{"formula": "Ba6Ru2Na2Mn2O17 (P63/mmc, 12H)", "source": "measured", "unit cell": "a = 5.832 Å, c = 29.53 Å"}
{"formula": "W2C (B8_1)", "source": "measured", "unit cell": "a = 2.992 Å, c = 4.725 Å"}
{"formula": "CsMgF3 (P63/mmc, 6H)", "source": "measured", "unit cell": "a = 6.04 Å, c = 14.45 Å"}
{"formula": "Mn3GaN0.9 (perovskite, 293 K)", "source": "measured", "unit cell": "a = 3.902 Å"}
{"formula": "SmFeO3 (orthorhombic)", "source": "measured", "unit cell": "a = 5.4 Å, b = 5.597 Å, c = 7.711 Å"}
{"formula": "P (white, 243 K)", "source": "measured", "unit cell": "a = 18.51 Å"}
{"formula": "ErMnO2.95 (P63cm, hexagonal, LuMnO3 type, prepared at 1400 °C, air-quenched)", "source": "measured", "unit cell": "a = 6.111 Å, c = 11.41 Å"}
{"formula": "NaCl", "source": "measured", "unit cell": "a = 5.65 Å"}
{"formula": "TiO2 (TiO2-II, 298 K)", "source": "measured", "unit cell": "b = 5.497 Å"}
{"formula": "Cr5B3 (tetragonal)", "source": "measured", "unit cell": "a = 5.473 Å"}
{"formula": "PbWO4 (raspite (alpha, wolframite type))", "source": "measured", "unit cell": "a = 5.58 Å, b = 5 Å, c = 13.64 Å"}
{"formula": "Bi7CaNaNb6O27", "source": "measured", "unit cell": "a = 5.452 Å, b = 5.488 Å, c = 24.896 Å"}
{"formula": "Ce3NiGe2 (La3NiGe2 type)", "source": "measured", "unit cell": "a = 11.924 Å, b = 4.311 Å, c = 11.624 Å"}
{"formula": "La0.33Ca0.33Sr0.34MnO3 (I4/mcm, powder, tetragonal perovskite)", "source": "measured", "unit cell": "a = 5.361 Å, c = 7.786 Å"}
{"formula": "Ag2MoO4 (Fd-3m, spinel type)", "source": "measured", "unit cell": "a = 9.313 Å"}
{"formula": "Mg14Si5O24 (anhydrous phase B, approximate value)", "source": "measured", "unit cell": "c = 10 Å"}
{"formula": "SnO", "source": "measured", "unit cell": "a = 3.804 Å, c = 4.826 Å"}
{"formula": "Ni (film, brush-plated nickel, from (220) reflection)", "source": "measured", "unit cell": "a = 3.522 Å"}
{"formula": "TiO2 (P42/mnm, powder, rutile, 973 K)", "source": "measured", "unit cell": "a = 4.619 Å, c = 2.981 Å"}
{"formula": "Pd2SnCu (cabriite)", "source": "measured", "unit cell": "a = 7.88 Å, b = 7.88 Å, c = 3.94 Å"}
{"formula": "Fe2W (hexagonal)", "source": "measured", "unit cell": "a = 4.739 Å, c = 7.716 Å"}
{"formula": "Al2Si2O5(OH)4 (nacrite, monoclinic)", "source": "measured", "unit cell": "a = 8.909 Å, b = 5.146 Å, c = 15.697 Å"}
{"formula": "ZrSiO4 (I41/amd, zircon, high (undamaged) zircon)", "source": "measured", "unit cell": "a = 6.6 Å, c = 5.98 Å"}
{"formula": "Al11Cr2 (η, monoclinic C2/c)", "source": "measured", "unit cell": "a = 17.6 Å, b = 30.5 Å, c = 17.6 Å"}
{"formula": "WBe20 (Fd-3m)", "source": "measured", "unit cell": "a = 11.66 Å"}
{"formula": "Al", "source": "measured", "unit cell": "a = 4.041 Å"}
{"formula": "WC (hexagonal)", "source": "measured", "unit cell": "a = 2.897 Å"}
{"formula": "Y0.8Pr0.15Ca0.05Ba2Cu3O6.79 (ceramic, orthorhombic)", "source": "measured", "unit cell": "a = 3.825 Å, b = 3.888 Å, c = 11.662 Å"}
{"formula": "NiMnSb (bulk)", "source": "measured", "unit cell": "a = 5.903 Å"}
{"formula": "YbFeB4 (YCrB4 type, 298 K)", "source": "measured", "unit cell": "b = 11.32 Å"}
{"formula": "TaN (hexagonal)", "source": "measured", "unit cell": "a = 5.192 Å"}
{"formula": "Ni (cubic binder phase, zero W and C content)", "source": "measured", "unit cell": "a = 3.525 Å"}